Reported measurements

Experiments find that SiC (6H) has a band gap of 3.1 eV.
Experiment gives Pb2P2S6 a band gap of 2.57 eV.
Experiments find that GaAs (direct, 185 K) has a band gap of 1.48 eV.
Experiment gives Al0.3Ga0.2In0.5P (film, direct, nominal composition, from Franz-Keldysh oscillations, photoreflectance) a band gap of 2.29 eV.
Experiments find that SiO2 (amorphous, film, anodic passive film on the metal) has a band gap of 9.0 eV.
Experiments find that Ga2Se3 has a band gap of 1.98 eV.
Experiments find that C (C60 fullerite) has a band gap of 1.8 eV.
Experiment gives SnS (α, herzenbergite, bulk) a band gap of 1.1 eV.